- PbFCl (P4/nmm, matlockite): unit cell (measured) a = 4.1 Å, c = 7.22 Å
- NH4CuF3 (I4/mcm, tetragonal distorted perovskite): unit cell (measured) a = 6.09 Å, c = 7.78 Å